composition & method & unit cell \\
\hline
Gd2Cl3 & experiment & a = 15.24 Å, b = 3.9 Å, c = 10.18 Å \\
BaPb3 (hR36) & experiment & a = 7.3 Å, c = 25.77 Å \\